Measured properties

Q: What bond length has been measured for Ca2VO4Cl (Pbcm, spodiosite, V-O(1), for V-O)?
A: 1.711 Å.